Laboratory data

- Tl4GeSe4 (monoclinic): density (lab-measured) 7.6 g/cm³
- LiNaSO4 (hexagonal): density (lab-measured) 2.5 g/cm³
- CdInTe2 (tetragonal (β), theoretical density from lattice parameters): density (lab-measured) 5.4 g/cm³
- Os (hexagonal, 298 K): density (lab-measured) 23 g/cm³
- Pb (polycrystal, cast, commercial): density (lab-measured) 11 g/cm³
- CrCoNi (polycrystal, fcc): density (lab-measured) 8.3 g/cm³
- Na8Eu2(Si2S6)2 (monoclinic, calculated from X-ray cell): density (lab-measured) 2.8 g/cm³
- Gd3Al5O12 (Ia-3d, garnet, theoretical (X-ray) density): density (lab-measured) 6 g/cm³